- SiO2 (amorphous, film, thermally grown at 1000 C): breakdown field (measured) 11 MV/cm
- AlN (ceramic): breakdown field (measured) 0.13 MV/cm
- Si: breakdown field (measured) 0.23 MV/cm
- Si3N4 (amorphous, film, LPCVD, contains 4-8 at.% H): breakdown field (measured) 10 MV/cm
- Si (intrinsic material, 298 K): breakdown field (measured) 0.3 MV/cm
- BN (ceramic, hot-pressed): breakdown field (measured) 0.45 MV/cm
- SiO2 (amorphous, fused silica, 773 K): breakdown field (measured) 0.15 MV/cm
- SiC (P63mc, 4H, donor doping 3e16 cm-3, in the basal plane, 298 K): breakdown field (measured) 2.2 MV/cm
- SiC (3C, maximum reported value, 300 K): breakdown field (measured) 1 MV/cm
- AlN (ceramic, sintered substrate): breakdown field (measured) 0.14 MV/cm
- Si3N4 (amorphous, film, thin film): breakdown field (measured) 10 MV/cm
- CaCu3Ti4O12 (ceramic, 96% dense, slow-cooled in oxygen, 31 um grains, grain-boundary barrier limited): breakdown field (measured) 0.0014 MV/cm
- SiC (P63mc, 4H, undoped, 298 K): breakdown field (measured) 2.2 MV/cm
- AlN: breakdown field (measured) 2 MV/cm
- TiO2 (typical value): breakdown field (measured) 0.06 MV/cm
- SiO2 (amorphous, film, rapid thermal oxide, 101 Å thick): breakdown field (measured) 13 MV/cm
- SiO2 (α-quartz, along c): breakdown field (measured) 6.7 MV/cm
- Ga2O3 (β, critical field, not intentionally doped): breakdown field (measured) 5.2 MV/cm
- KF (optical-frequency field, bulk, uncertain up to 50%): breakdown field (measured) 8.3 MV/cm
- PbTiO3 (film, propagating breakdown): breakdown field (measured) 0.5 MV/cm
- SiO2 (amorphous, film, CVD from SiH4+O2 at 450 C, contains hydrogen): breakdown field (measured) 8 MV/cm
- SiC (6H, 300 K): breakdown field (measured) 2.5 MV/cm
- AlN (film, sputtered below 100 C, unannealed): breakdown field (measured) 6.7 MV/cm
- BaTiO3 (film, evaporated film): breakdown field (measured) 0.35 MV/cm
- MgO (ceramic): breakdown field (measured) 0.3 MV/cm
- SiC (P63mc, 6H, along c, 298 K): breakdown field (measured) 2.5 MV/cm
- SiC (6H, approximate): breakdown field (measured) 3 MV/cm
- SiC (6H, at 1 kV operation): breakdown field (measured) 2.5 MV/cm
- CdS (P63mc, wurtzite): breakdown field (measured) 1.6 MV/cm
- RbI (along [100], 298 K): breakdown field (measured) 0.49 MV/cm
- Si3N4 (amorphous, film, high-temperature CVD film): breakdown field (measured) 10 MV/cm
- SiO2 (amorphous, film, approximate, varies with process): breakdown field (measured) 6 MV/cm